Measured properties

According to lab measurements, Bi (hexagonal) has a Young's modulus of 34 GPa. According to lab measurements, SiC (ceramic, direct-sintered, bulk density 3.10 g/cm3) has a Young's modulus of 400 GPa. According to lab measurements, Sb has a Young's modulus of 54.9 GPa. In the laboratory, Al2O3 (ceramic, commercial sintered alumina, 99.7 wt% Al2O3, density 3.88) shows a Young's modulus of 336 GPa. In the laboratory, TiC0.91 (preferred value, from single-crystal elastic constants) shows a Young's modulus of 448 GPa. According to lab measurements, Zn (polycrystal, wrought, commercial purity) has a Young's modulus of 105 GPa. In the laboratory, La2Zr1.8Ta0.2O7 (293 K) shows a Young's modulus of 240 GPa. In the laboratory, SiC (whisker, along whisker axis) shows a Young's modulus of 490 GPa. According to lab measurements, Al2O3 (ceramic, 99.7% purity, density 3.95 g/cm3, grain size 4 um) has a Young's modulus of 410 GPa. According to lab measurements, ZrN (Fm-3m, rocksalt, 298 K) has a Young's modulus of 460 GPa. In the laboratory, Fe (Im-3m, α, along [111]) shows a Young's modulus of 270 GPa. In the laboratory, Cu (soft, averaged value) shows a Young's modulus of 125 GPa. In the laboratory, Zr0.9Y0.2O2.1 (ceramic, dense, 10 mol% yttria-stabilised zirconia) shows a Young's modulus of 219 GPa. According to lab measurements, Zn (commercial purity, 298 K) has a Young's modulus of 104.5 GPa. In the laboratory, BN (monolayer, h-BN, tape-exfoliated, low defect density, in the basal plane) shows a Young's modulus of 865 GPa. According to lab measurements, CdTe (film, epilayer) has a Young's modulus of 41.6 GPa.